Laboratory data

Os | measured | Vickers hardness 560 kgf/mm²
WC (ceramic, binderless, 99.8% dense, 220 nm grains) | measured | Vickers hardness 2960 kgf/mm²
TiN (Fm-3m, film, NaCl structure, PACVD at 550 °C, chlorine-containing, 0.05 N load) | measured | Vickers hardness 2360 kgf/mm²
Nb5Si3 (298 K) | measured | Vickers hardness 1360 kgf/mm²
Dy (load-independent (flat part of load-hardness curve)) | measured | Vickers hardness 71 kgf/mm²
Ag2Se (naumannite, natural mineral, 100 g load) | measured | Vickers hardness 148 kgf/mm²
VB2 | measured | Vickers hardness 2150 kgf/mm²
HfB2 | measured | Vickers hardness 2900 kgf/mm²
TaC (Fm-3m, NaCl type, 50 g load) | measured | Vickers hardness 1800 kgf/mm²
Pt5Se4 (P21/c, luberoite, 15 g load) | measured | Vickers hardness 461 kgf/mm²
SiO2 (quartz) | measured | Vickers hardness 1060 kgf/mm²
CeB6 | measured | Vickers hardness 1900 kgf/mm²
Cr3Si (298 K) | measured | Vickers hardness 1200 kgf/mm²
Ni36Fe32Cr14P12B6 (amorphous) | measured | Vickers hardness 880 kgf/mm²
Pt0.848Ga0.152 (6 wt% Ga, solution-treated) | measured | Vickers hardness 225 kgf/mm²
Cr (polycrystal, high purity) | measured | Vickers hardness 200 kgf/mm²
HfC (Fm-3m, NaCl type, 50 g load) | measured | Vickers hardness 2910 kgf/mm²
ZrN (Fm-3m, B1) | measured | Vickers hardness 1900 kgf/mm²
TiC (cubic) | measured | Vickers hardness 3000 kgf/mm²
Ag3SbS3 (pyrargyrite, parallel to cleavage) | measured | Vickers hardness 106 kgf/mm²
Pu3Ru | measured | Vickers hardness 200 kgf/mm²
Ni35Cu15Al50 (polycrystal, β, melt-spun ribbon, 50 g load, 298 K) | measured | Vickers hardness 430 kgf/mm²
Mo (polycrystal, commercial-purity tube 1.6 mm wall, vacuum annealed 1400 C 1 h) | measured | Vickers hardness 178 kgf/mm²
TiC (1373 K) | measured | Vickers hardness 200 kgf/mm²
VC (microhardness, HV 0.05 load) | measured | Vickers hardness 2900 kgf/mm²
BaF2 ((111) face) | measured | Vickers hardness 149 kgf/mm²
Mg80Y5Ni15 (amorphous) | measured | Vickers hardness 224 kgf/mm²
Co75B10Si15 (amorphous) | measured | Vickers hardness 943 kgf/mm²
AlN (ceramic, hot-pressed, no sintering aid, 2% porosity) | measured | Vickers hardness 1200 kgf/mm²
C (graphite) | measured | Vickers hardness 10 kgf/mm²
TiC (face-centred cubic) | measured | Vickers hardness 3000 kgf/mm²
Pt0.730Ni0.270 (polycrystal, annealed, typical value, composition converted from wt%) | measured | Vickers hardness 220 kgf/mm²